Measured properties

BeO (ceramic, hcp, 99.8% pure) | experimental | density 3.03 g/cm³